Reported measurements

[experimental] AlN (P63mc, wurtzite, derived from elastic constants, along [001]): longitudinal speed of sound = 10.97 km/s
[experimental] MnP (along b, 296 K): longitudinal speed of sound = 7.1 km/s
[experimental] Fe2O3 (R-3c, polycrystal, α-corundum structure): longitudinal speed of sound = 7.9 km/s
[experimental] Cu (along [111], 293 K): longitudinal speed of sound = 5.16 km/s
[experimental] NaI (along [110], 293 K): longitudinal speed of sound = 2.66 km/s
[experimental] Mg2SiO4 (isotropic average, from elastic constants, 300 K): longitudinal speed of sound = 8.58 km/s
[experimental] Pb: longitudinal speed of sound = 2.2 km/s
[experimental] Na0.47Ca0.53Al1.53Si2.47O8 (plagioclase, along [100]): longitudinal speed of sound = 6.06 km/s
[experimental] KC8 (stage 1, along c, 298 K): longitudinal speed of sound = 4.91 km/s
[experimental] SrF2 (Fm-3m, polycrystal, fluorite): longitudinal speed of sound = 5.21 km/s
[experimental] Mg (298 K): longitudinal speed of sound = 5.7 km/s
[experimental] Ba8Al15Si31 (clathrate, sample B, 298 K): longitudinal speed of sound = 6.18 km/s
[experimental] Li2GeO3 (along c): longitudinal speed of sound = 6.66 km/s
[experimental] GaSb: longitudinal speed of sound = 4.3 km/s
[experimental] Mg1.7Fe0.3SiO4 (Pnma, polycrystal, olivine structure, bulk density 3.386 g/cm3): longitudinal speed of sound = 8.09 km/s
[experimental] Pd (cubic, 0 K): longitudinal speed of sound = 4.64 km/s
[experimental] (Mg0.91Fe0.09)2SiO4 (Fd-3m, ringwoodite, isotropic aggregate, 298 K): longitudinal speed of sound = 9.69 km/s
[experimental] ZnF2 (P42/mnm, rutile, isotropic Hill average from single-crystal elastic constants, 296 K): longitudinal speed of sound = 5.643 km/s
[experimental] Gd (298 K): longitudinal speed of sound = 2.907 km/s
[experimental] SrTiO3 (perovskite, isotropic aggregate value): longitudinal speed of sound = 8.03 km/s
[experimental] MgAl2O4 (Fd-3m, spinel): longitudinal speed of sound = 9.712 km/s
[experimental] KI (hypersonic, angular frequency about 2pi x 10^9 /s, along [101]): longitudinal speed of sound = 2.475 km/s
[experimental] ZnS (F-43m, sphalerite): longitudinal speed of sound = 5.38 km/s
[experimental] Na0.5K0.5NbO3 (poled, along poling axis): longitudinal speed of sound = 6.94 km/s
[experimental] Mg2GeO4 (Pnma, polycrystal, olivine structure, bulk density 4.028 g/cm3): longitudinal speed of sound = 7.4 km/s
[experimental] MgAl2O4 (Fd-3m, spinel, along [100]): longitudinal speed of sound = 8.87 km/s
[experimental] Ca48Mg27Cu25 (amorphous): longitudinal speed of sound = 3.81 km/s
[experimental] TlInSe2 (tetragonal, along [100], 293 K): longitudinal speed of sound = 2.48 km/s
[experimental] CaMg(CO3)2 (dolomite): longitudinal speed of sound = 7.007 km/s
[experimental] KNa3Al4Si4O16 (nepheline, hexagonal, Hill average of single-crystal stiffnesses, 298 K): longitudinal speed of sound = 6.033 km/s
[experimental] CaMg(CO3)2 (R-3, dolomite, average for zero-porosity isotropic aggregate): longitudinal speed of sound = 7.05 km/s
[experimental] Al2O3 (ceramic, AD995 alumina, density 3.88 g/cm3): longitudinal speed of sound = 10.6 km/s